| compound | bulk modulus [GPa], experimental |
|---|---|
| Y3Fe5O12 (Ia-3d, garnet, cubic, adiabatic, from single-crystal elastic constants, 293 K) | 163.97 |